Experimental results

Cu0.58Ni0.42 (273 to 373 K) by measurement -> linear thermal expansion coefficient 15.2 10⁻⁶/K
Ge10As20Te70 (amorphous) by measurement -> linear thermal expansion coefficient 18 10⁻⁶/K
Cr (Im-3m, bcc, 298 to 1273 K) by measurement -> linear thermal expansion coefficient 11 10⁻⁶/K
V (approximate, 298 K) by measurement -> linear thermal expansion coefficient 8 10⁻⁶/K
KH2PO4 (in the basal plane, 300 K) by measurement -> linear thermal expansion coefficient 26.8 10⁻⁶/K
Cu (273 to 1273 K) by measurement -> linear thermal expansion coefficient 20.3 10⁻⁶/K
Al6Si2O13 (mullite, along c, 298 to 873 K) by measurement -> linear thermal expansion coefficient 5 10⁻⁶/K
Mn (δ) by measurement -> linear thermal expansion coefficient 41.6 10⁻⁶/K
Ni (Fm-3m, fcc) by measurement -> linear thermal expansion coefficient 13.2 10⁻⁶/K
Ru (along c, 523 K) by measurement -> linear thermal expansion coefficient 9.8 10⁻⁶/K
Mg2Al4Si5O18 (cordierite, 298 to 1273 K) by measurement -> linear thermal expansion coefficient 1.1 10⁻⁶/K
Al2O3 (273 to 873 K) by measurement -> linear thermal expansion coefficient 7.33 10⁻⁶/K
Bi2Sr2CaCu2O8 (polycrystal, average, no preferred orientation, 293 K) by measurement -> linear thermal expansion coefficient 12 10⁻⁶/K
Si3N4 (ceramic, gas pressure sintered with alumina and yttria additives, virtually pore-free, 298 to 1073 K) by measurement -> linear thermal expansion coefficient 2.8 10⁻⁶/K
FeTiO3 (R-3, ilmenite, mean up to 1050 C, along a) by measurement -> linear thermal expansion coefficient 10.1 10⁻⁶/K
KF (Fm-3m, NaCl structure, 200 K) by measurement -> linear thermal expansion coefficient 27.8 10⁻⁶/K
Be (293 to 573 K) by measurement -> linear thermal expansion coefficient 14.5 10⁻⁶/K
KH2PO4 (along a) by measurement -> linear thermal expansion coefficient 22 10⁻⁶/K
ZrVPO7 (Pa-3, ceramic, cubic 1x1x1, mean, above transition to negative expansion, 436 to 750 K) by measurement -> linear thermal expansion coefficient -1.115 10⁻⁶/K
Mo2C by measurement -> linear thermal expansion coefficient 7.9 10⁻⁶/K
NaTh2(PO4)3 (along [100], 143 to 1323 K) by measurement -> linear thermal expansion coefficient 9 10⁻⁶/K
SiC (ceramic, hot-pressed) by measurement -> linear thermal expansion coefficient 4.3 10⁻⁶/K
Na (293 K) by measurement -> linear thermal expansion coefficient 69 10⁻⁶/K
AlN (hexagonal, 293 to 773 K) by measurement -> linear thermal expansion coefficient 4.8 10⁻⁶/K